What is the gap of YGa₂? It has none, as it is a metal.

Ga₂Se₃ (sphalerite) exhibits a gap of about 1.98 eV.